Reported measurements

## KNO3 (enthalpy of atomisation at 298.15 K, 298.15 K)
Measured results
cohesive energy: 1804.1 kJ/mol

## Mo (atomisation enthalpy at 298 K from standard-state element, 298 K)
Measured results
cohesive energy: 658.98 kJ/mol

## V (atomisation enthalpy at 25 C, 298 K)
Measured results
cohesive energy: 514.2 kJ/mol

## Bi (atomisation enthalpy at 298 K, 298 K)
Measured results
cohesive energy: 207.1 kJ/mol